Laboratory data

ZnGa2O4 (Fd-3m, spinel) was studied experimentally, and its unit cell equals a = 8.328 Å.
As measured, V3Cs3P12O36 (Pa-3) is found to have a unit cell of a = 14.543 Å.